Measured properties

Ca2Fe5Si8O22(OH)2 (actinolite) by measurement -> density 3.4 g/cm³